Measured properties

In the laboratory, Na2Al2Si3O10(H2O)2 (natrolite, 298.15 K) shows a standard entropy of 359.73 J/(mol K). According to lab measurements, Mn3O4 (298 K) has a standard entropy of 154.1 J/(mol K). According to lab measurements, Fe0.947O (298 K) has a standard entropy of 58.79 J/(mol K). In the laboratory, Cs (298 K) shows a standard entropy of 85.2 J/(mol K). In the laboratory, Ag (cubic, 298 K) shows a standard entropy of 43 J/(mol K). According to lab measurements, KOH (298 K) has a standard entropy of 79.29 J/(mol K). According to lab measurements, Na4SiO4 (298 K) has a standard entropy of 195.9 J/(mol K). In the laboratory, Gd2O3 (monoclinic) shows a standard entropy of 151 J/(mol K). In the laboratory, PdO (tetragonal) shows a standard entropy of 36 J/(mol K). In the laboratory, LiI (cubic, 298 K) shows a standard entropy of 86.7 J/(mol K). According to lab measurements, PbO (298 K) has a standard entropy of 66 J/(mol K). In the laboratory, AgCl (298 K) shows a standard entropy of 96.085 J/(mol K).